Reported measurements

By experiment, one obtains for Cs2Re3Br11 (terminal Br, in plane, for Re-Br) a bond length of 2.7 Å. Measurements on CoP3 (Im-3, skutterudite, for Co-P) yield a bond length of 2.2 Å.